Laboratory data

formula, source, elastic constant C44 [GPa]
In (tetragonal), measured, 6.52
Th (300 K), measured, 47.8
InAs (77 K), measured, 40.31
"Re (hexagonal, 298 K)", measured, 161
"Fe2O3 (R-3c, haematite)", measured, 85.3
NaClO3, measured, 11.56
"CsI (Pm-3m, cesium chloride)", measured, 6.2
"NaBr (Fm-3m, NaCl type, adiabatic, 298 K)", measured, 10.15